Sm2Fe17N2.9 was studied experimentally, and its unit cell equals a = 8.739 Å, c = 12.653 Å.